Experimental results

Pd (Fm-3m, fcc, for D, 220 to 350 K) was studied experimentally, and its activation energy of diffusion equals 0.206 eV.

As measured, TiCuH1.4 (amorphous, high-temperature limit, non-Arrhenius below, for H, 355 to 415 K) is found to have an activation energy of diffusion of 0.42 eV.

Si (interstitial diffusion, for Ti, 873 to 1423 K) was studied experimentally, and its activation energy of diffusion equals 2.05 eV.

CdTe (Te-saturated (minimum Cd pressure), undoped, for Cd, 783 to 1193 K) was studied experimentally, and its activation energy of diffusion equals 2.44 eV.